{"formula": "InAs (298 K)", "source": "experimental", "electron mass [m_e]": 0.02}
{"formula": "ZnS (P63mc, wurtzite, along c)", "source": "experimental", "electron mass [m_e]": 0.28}